{"formula": "C (Fd-3m, film, diamond, CVD, 45 MHz to 20 GHz)", "source": "measured", "static permittivity": 5.6}
{"formula": "SiO2 (approximate value)", "source": "measured", "static permittivity": 3.5}
{"formula": "Al2O3 (ceramic, 99% alumina, at 10 GHz)", "source": "measured", "static permittivity": 9.1}
{"formula": "Al2O3 (ceramic, 99.5% Al2O3, at 1 MHz, 298 K)", "source": "measured", "static permittivity": 9.7}
{"formula": "Ta2O5 (bulk, approximate)", "source": "measured", "static permittivity": 35}
{"formula": "BaTi2O5 (ceramic, at 1 MHz, 253 K)", "source": "measured", "static permittivity": 182}
{"formula": "Dy2O3 (film, polycrystalline or ALD thin film)", "source": "measured", "static permittivity": 8.4}
{"formula": "Pb(Mg0.3333Nb0.6667)O3 (along polar axis, 210 K)", "source": "measured", "static permittivity": 4000}
{"formula": "Zn3As2 (tetragonal)", "source": "measured", "static permittivity": 11.8}
{"formula": "KNbO3 (orthorhombic mm2, clamped, along x1)", "source": "measured", "static permittivity": 37}
{"formula": "PbSe (Fm-3m, rocksalt, 300 K)", "source": "measured", "static permittivity": 203}
{"formula": "K0.5Na0.5Nb0.7Ta0.3O3 (film, at 1 MHz, electrophoretic thick film sintered at 1000 C, 298 K)", "source": "measured", "static permittivity": 320}
{"formula": "CdS (P63mc, wurtzite, along c)", "source": "measured", "static permittivity": 8.7}
{"formula": "Ba0.917Ca0.083TiO3 (ceramic, tetragonal perovskite, poled, free (constant stress), perpendicular to poling axis)", "source": "measured", "static permittivity": 1300}
{"formula": "CsBr", "source": "measured", "static permittivity": 6.67}
{"formula": "PbMoO4 (tetragonal, along c)", "source": "measured", "static permittivity": 40.6}
{"formula": "Ba0.85Ca0.15Ti0.9Zr0.1O3 (ceramic, R-T phase boundary, 298 K)", "source": "measured", "static permittivity": 3000}
{"formula": "NaBi(MoO4)2 (scheelite type, along a)", "source": "measured", "static permittivity": 37}
{"formula": "CaMg(CO3)2 (R-3, dolomite)", "source": "measured", "static permittivity": 6.8}
{"formula": "Al2O3 (ceramic, nominal 99.5% Al2O3, at 1 kHz, 298 K)", "source": "measured", "static permittivity": 9.8}
{"formula": "SiO2 (amorphous, fused silica, microwave)", "source": "measured", "static permittivity": 3.8}
{"formula": "BaMg0.3183Ta0.67O3 (complex perovskite, at microwave frequency)", "source": "measured", "static permittivity": 25.1}
{"formula": "HgI2 (α, tetragonal, along c)", "source": "measured", "static permittivity": 8.5}
{"formula": "C (diamond, undoped)", "source": "measured", "static permittivity": 5.5}